According to lab measurements, AuMg (Pm-3m, CsCl type) has a unit cell of a = 3.259 Å. According to lab measurements, TlMnCl3 (Pm-3m, G0, cubic perovskite, 330 K) has a unit cell of a = 5.02 Å. According to lab measurements, Hg4(NO3)(PO4)(H2O) has a unit cell of a = 18.38 Å, b = 8.258 Å, c = 5.952 Å. According to lab measurements, Sr(Co0.5Os0.5)O3 (tetragonal) has a unit cell of a = 7.86 Å, c = 7.92 Å.